Reported measurements

compound & method & linear thermal expansion coefficient [10⁻⁶/K] \\
\hline
Ni & experiment & 11.9 \\
NaCl (cubic, 298 K) & experiment & 40 \\
KI (273 K) & experiment & 38 \\
CsI (298 to 323 K) & experiment & 50 \\
Au (single crystal or bulk, 298 K) & experiment & 14.3 \\
K (100 K) & experiment & 59.5 \\
Al2(MoO4)3 (orthorhombic Sc2(WO4)3 type, along b, 523 to 923 K) & experiment & 7.34 \\
SrB2Si2O8 (powder, pekovite, along b, 303 K) & experiment & 5.9 \\
Ba2Bi0.1Sc0.2Co1.7O6 (oxygen-deficient (O6-x)) & experiment & 17.9 \\
Au0.9Pt0.1 (well-annealed alloy, provisional values, 1000 K) & experiment & 14.1 \\
CaF2 & experiment & 24 \\
Pt (approximate mean, ordinary or slightly elevated temperatures) & experiment & 9 \\
Be2SiO4 (phenacite) & experiment & 6.39 \\
Cr3C2 (423 to 1253 K) & experiment & 10.9 \\
LaF3 (P-3c1, hexagonal, along c) & experiment & 11 \\
Fe2TiO5 (pseudobrookite, Cmcm setting, along b, 293 to 793 K) & experiment & 9.8 \\
NH4NO3 (III, along a, 323 K) & experiment & 42 \\
TiC (film, CVD coating) & experiment & 7.6 \\
La0.33Sr0.67Cr0.33Fe0.67O3 (perovskite, in He, oxygen content 3-delta, 970 to 1120 K) & experiment & 20.7 \\
Mg2SiO4 (ceramic, forsterite, 500 K) & experiment & 10.3 \\
ZrH1.85 (polycrystal, 83 K) & experiment & 4 \\
Ni (commercially pure nickel N6) & experiment & 13.3 \\
Mg (293 to 573 K) & experiment & 27.9 \\
Ba3(B3O6)2 (R3, β, in the basal plane) & experiment & 4 \\
Ag & experiment & 18.72 \\
SiC (3C) & experiment & 2.7 \\
Fe0.7325Al0.2675 (15 wt% Al, well-annealed, provisional value, 293 K) & experiment & 11.6 \\
La2CaB10O19 (along b) & experiment & 8.387 \\
NH4H2PO4 (along c, 298 K) & experiment & 4.2 \\
Fe (gamma (fcc), 99.9+% purity, 1189 to 1661 K) & experiment & 23.04 \\
ZrN (Fm-3m, B1) & experiment & 7.9 \\
In (tetragonal, in the basal plane, 293 K) & experiment & 52.9 \\